Experimental results

By experiment, one obtains for Pt (electrical conductivity, 298 K) a resistivity of 9.8 μΩ cm.

By experiment, one obtains for Cu (373 K) a resistivity of 2.23 μΩ cm.

Measurements on Nb3B4 (298 K) yield a resistivity of 34 μΩ cm.

Measurements on CuZn yield a resistivity of 5 μΩ cm.

Measurements on Pt0.903Mo0.097 (Pt-5 wt% Mo, 293 K) yield a resistivity of 64 μΩ cm.

Measurements on Al (commercial-purity aluminium, 99.95% Al per table title, 293 K) yield a resistivity of 2.75 μΩ cm.

By experiment, one obtains for Al (polycrystal, 99.5% pure, soft-annealed wire, 293 K) a resistivity of 2.825 μΩ cm.

Measurements on W (2000 K) yield a resistivity of 59.4 μΩ cm.